When Si (film, 2.1e+16 carriers per cm³, p-type, 1.5 um heteroepitaxial (100) film on sapphire, deposited at 1000 C, after oxidation, Hall) is measured, the hole mobility is 220 cm²/(V s). Researchers measured Si (high-purity p-type, before irradiation, Hall, 300 K) and found that its hole mobility is 400 cm²/(V s). Researchers measured Al0.9Ga0.1As0.07Sb0.93 (film, 6.6e+16 carriers per cm³, p-type, Be-doped, MBE, Hall, 300 K) and found that its hole mobility is 56 cm²/(V s). Researchers measured FeSi2 (Cmce, film, 7.8e+18 carriers per cm³, β, Hall, 300 K) and found that its hole mobility is 2.3 cm²/(V s). When Cu2O (film, epitaxial (110) film on MgO, 650 nm thick, 298 K) is measured, the hole mobility is 90 cm²/(V s). Researchers measured Si (maximum (intrinsic or purest) value, 300 K) and found that its hole mobility is 461 cm²/(V s). When GaSe (1e+14 carriers per cm³, p-type, approximate value, Hall, 300 K) is measured, the hole mobility is 40 cm²/(V s). Researchers measured SiC and found that its hole mobility is 120 cm²/(V s).